Experimental results

EuF3 (orthorhombic) | measured | unit cell a = 6.61 Å, b = 7.02 Å, c = 4.4 Å
Dy2SiO5 (RE2[SiO4]O structure type B, B2/b setting, unique axis c) | measured | unit cell a = 14.38 Å, b = 10.42 Å, c = 6.74 Å
Nb2C (hexagonal, 32.4 at.% C, with NbC present) | measured | unit cell a = 3.12 Å, c = 4.97 Å
P14Pt72Zn14 (P4/mmm, powder, AsPd5Tl type) | measured | unit cell a = 3.88 Å, c = 6.87 Å